Laboratory data

UO1.75 (Fm-3m, fluorite) | lab-measured | unit cell a = 5.477 Å